Experimental results

## Ca3P2 (approximate)
Experimental results
melting point: 1600 °C

## Mg2SiO4
Experimental results
melting point: 1880 °C

## AgSbTe2 (cubic)
Experimental results
melting point: 555 °C

## NaBrO3
Experimental results
melting point: 381 °C